compound	refractive index (experimental)
Ca5(PO4)3F (at 589 nm, fluorapatite, in the basal plane)	1.638
MgCO3 (R-3c, at 589 nm, magnesite, natural sample, probably slightly iron-bearing, along c)	1.518
Cu (film, at 582 nm)	0.7
Ca9Si6O18H2(OH)8(H2O)6 (at 589 nm, jennite, middle principal value)	1.564
SrTiO3 (at 404.657 nm)	2.6481
MgSO4KCl(H2O)3 (at 589 nm, kainite, anisotropic crystal)	1.51
CsGa(SO4)2(H2O)12 (at 486.1 nm, alum)	1.4703
CuCl2(H2O)2 (at 589 nm, greatest principal value, 298 K)	1.742
C (at 5000 nm, diamond)	2.41
Ca2Mn7Si10O28(OH)2(H2O)5 (at 589 nm, inesite, greatest principal value)	1.652
CaMn2O4 (Pbcm, at 589 nm, marokite, approximate value, greatest principal value)	2.42
K2MnF5(H2O) (P21/m, at 656 nm, least principal value)	1.404